Reported measurements

[measured] Sc3As2 (anti-Sb2S3 type): unit cell = b = 3.81 Å
[measured] TiCo3 (cubic): unit cell = a = 3.61 Å
[measured] Sc (P63/mmc, hexagonal close packed, average of several determinations, 298 K): unit cell = a = 3.31 Å, c = 5.27 Å
[measured] Ir (fcc, 298 K): unit cell = a = 3.83 Å